Values from experiment

Ta (for CO, 298 K) by measurement -> heat of adsorption 564.8 kJ/mol
Fe3O4 (film, (111) face, desorption energy, chemisorbed ethylbenzene, for C8H10) by measurement -> heat of adsorption 86 kJ/mol
Ni ((100) face, desorption activation energy, beta2 state, for H2) by measurement -> heat of adsorption 96 kJ/mol
Ir ((511) face, desorption energy, coverage much below 1, for Xe, 78 to 125 K) by measurement -> heat of adsorption 30.1 kJ/mol
Ti (polycrystal, low coverage, for O2, 298 K) by measurement -> heat of adsorption 990 kJ/mol
Cr2O3 (R-3c, (0001) face, corundum, low coverage, Cr-terminated surface, for CO) by measurement -> heat of adsorption 45 kJ/mol
Ge (integral heat of adsorption, for O2) by measurement -> heat of adsorption 510 kJ/mol
Ta (physisorption, for Xe) by measurement -> heat of adsorption 22.2 kJ/mol
Pt ((100) face, unreconstructed (1x1) surface, extrapolated to zero coverage, for CO, 300 K) by measurement -> heat of adsorption 220 kJ/mol
Al2O3 (powder, transition alumina (γ and δ,θ), zero coverage, CO species A on tetrahedral Al sites, IR band near 2205 cm-1, for CO) by measurement -> heat of adsorption 58 kJ/mol
Co ((10-10) face, hcp, initial or plateau value at low coverage, for H2) by measurement -> heat of adsorption 80 kJ/mol
Ge (polycrystal, low coverage, for O2, 298 K) by measurement -> heat of adsorption 550 kJ/mol
Pt ((111) face, molecular, initial, average of several measurements, for CO) by measurement -> heat of adsorption 135 kJ/mol
Pd (step sites, (100) vicinal 5.6 deg, <110> steps, zero coverage limit, for Xe) by measurement -> heat of adsorption 39.8 kJ/mol
ZnO ((000-1) face, stated equal to the (0001) value, polished and annealed stepped surface, for CO) by measurement -> heat of adsorption 50 kJ/mol
Ni (film, initial heat, condensed metal film, for C2H4) by measurement -> heat of adsorption 232 kJ/mol